[lab-measured] AlP (F-43m, zincblende, 300 K): temperature slope of the gap = -0.26 meV/K
[lab-measured] WO3 (a-polarised light, range spans several phases, along a, 273 to 973 K): temperature slope of the gap = -0.9 meV/K
[lab-measured] PbSe (rock salt): temperature slope of the gap = 0.4 meV/K
[lab-measured] Al2Se3 (α, monoclinic): temperature slope of the gap = -1.1 meV/K
[lab-measured] Al2O3 (optical gap): temperature slope of the gap = -1.5 meV/K